Measured properties

As measured, MgO ((001) face, in vacuum, 77 K) is found to have a surface energy of 1.3 J/m².